Experimental results

According to lab measurements, Cr2O3 (298 to 773 K) has a linear thermal expansion coefficient of 8.43 10⁻⁶/K.
In the laboratory, LaCo0.6Fe0.2Ni0.2O3 (oxygen-nonstoichiometric (3-δ), may include chemical expansion, 298 to 1100 K) shows a linear thermal expansion coefficient of 19.2 10⁻⁶/K.
In the laboratory, BeO (300 to 673 K) shows a linear thermal expansion coefficient of 7.08 10⁻⁶/K.
According to lab measurements, Ru (polycrystal, 323 K) has a linear thermal expansion coefficient of 6.9 10⁻⁶/K.
In the laboratory, W2C (298 to 2773 K) shows a linear thermal expansion coefficient of 4.72 10⁻⁶/K.
In the laboratory, Cu (commercial purity, typical) shows a linear thermal expansion coefficient of 16.7 10⁻⁶/K.
According to lab measurements, K (200 K) has a linear thermal expansion coefficient of 68.3 10⁻⁶/K.
In the laboratory, (ZrO2)0.89(Sc2O3)0.10(CeO2)0.01 (ceramic, approximate value, >98% dense, 293 to 1273 K) shows a linear thermal expansion coefficient of 11 10⁻⁶/K.